In the laboratory, Mn5Ga7 (for Mn, 688 to 893 K) shows an effective paramagnetic moment of 4 μB.

According to lab measurements, K3Fe(CN)6 (for Fe, 80 K) has an effective paramagnetic moment of 2.2 μB.